Laboratory data

When Hf (high-temperature allotrope, for Hf) is measured, the diffusion prefactor D0 is 0.0012 cm²/s. Researchers measured Cu (interdiffusion, small Pt content, for Pt, 1023 to 1348 K) and found that its diffusion prefactor D0 is 0.67 cm²/s. Researchers measured Si (concentration dependence not taken into account, for Tl, 1378 to 1633 K) and found that its diffusion prefactor D0 is 16.5 cm²/s. Researchers measured Au (for Au) and found that its diffusion prefactor D0 is 0.1 cm²/s. Researchers measured Pd (Fm-3m, fcc, for H) and found that its diffusion prefactor D0 is 0.015 cm²/s. When Fe0.9847Cr0.0153 (polycrystal, α, paramagnetic, for Fe) is measured, the diffusion prefactor D0 is 4.2 cm²/s. Researchers measured Au0.64Ni0.36 (63Ni tracer, for Ni, 1146 to 1193 K) and found that its diffusion prefactor D0 is 1.1 cm²/s. When Be (for Cu, along c, 973 to 1273 K) is measured, the diffusion prefactor D0 is 0.38 cm²/s. When Zn (P63/mmc, hcp, for Zn, along c) is measured, the diffusion prefactor D0 is 0.13 cm²/s. When Mo0.08Ni0.92 (polycrystal, for Ni, 1272 to 1673 K) is measured, the diffusion prefactor D0 is 2.55 cm²/s. Researchers measured Fe (γ (fcc), interstitial diffusion, for N) and found that its diffusion prefactor D0 is 0.91 cm²/s. When Ag (interdiffusion, 1.9-9.5 at.% Ga, for Ga, 873 to 1213 K) is measured, the diffusion prefactor D0 is 0.42 cm²/s. When Zr (P63/mmc, polycrystal, α, for Zr, 923 to 1098 K) is measured, the diffusion prefactor D0 is 0.059 cm²/s. Researchers measured Cu (Fm-3m, fcc, second term of two-exponential fit, for Cu, 573 to 1334 K) and found that its diffusion prefactor D0 is 4.5 cm²/s. When Ti0.9U0.1 (γ, interdiffusion, for Ti, 1223 to 1348 K) is measured, the diffusion prefactor D0 is 0.0011 cm²/s. When Si (intrinsic, low impurity concentration, for As) is measured, the diffusion prefactor D0 is 22.9 cm²/s.